Measured properties

## Li (298 K)
Measured results
heat capacity: 25 J/(mol K)

## ZrB2 (298 K)
Measured results
heat capacity: 48 J/(mol K)

## Fe3C (cementite, 298 K)
Measured results
heat capacity: 106 J/(mol K)

## CaCO3 (298 K)
Measured results
heat capacity: 87 J/(mol K)

## Fe (298 K)
Measured results
heat capacity: 25 J/(mol K)

## TiO2 (298 K)
Measured results
heat capacity: 55 J/(mol K)

## CaMg(CO3)2 (dolomite, mean over 0-100 C, 273 to 373 K)
Measured results
heat capacity: 171 J/(mol K)

## B2O3 (hexagonal, 298 K)
Measured results
heat capacity: 63 J/(mol K)

## Nb (Im-3m, A2 (bcc))
Measured results
heat capacity: 25 J/(mol K)

## V (293 to 373 K)
Measured results
heat capacity: 25 J/(mol K)

## Sn (white, 298.15 K)
Measured results
heat capacity: 26 J/(mol K)

## Ce (mean over range, 273 to 373 K)
Measured results
heat capacity: 26 J/(mol K)

## KF (273 K)
Measured results
heat capacity: 48 J/(mol K)

## CaSO4(H2O)0.5 (β-hemihydrate, metastable, annealed 3 days, 294.3 K)
Measured results
heat capacity: 123 J/(mol K)

## Ag3AsO4 (P-43n, 298 K)
Measured results
heat capacity: 174 J/(mol K)

## As (α, 298 K)
Measured results
heat capacity: 25 J/(mol K)

## BP (F-43m)
Measured results
heat capacity: 30 J/(mol K)

## CaSO4(H2O)0.5 (hemihydrate, 298 K)
Measured results
heat capacity: 120 J/(mol K)

## SnI2 (C2/m, 298.15 K)
Measured results
heat capacity: 78 J/(mol K)

## SiO2 (amorphous, vitreous silica, 288.7 K)
Measured results
heat capacity: 43 J/(mol K)

## Cr (291.1 K)
Measured results
heat capacity: 23 J/(mol K)

## Mg (298 K)
Measured results
heat capacity: 25 J/(mol K)

## CsCl (279.54 K)
Measured results
heat capacity: 52 J/(mol K)

## MgSiO3 (clinoenstatite, 298.15 K)
Measured results
heat capacity: 82 J/(mol K)